By experiment, one obtains for HgSe (lattice part, 300 K) a thermal conductivity of 0.01 W/(cm K).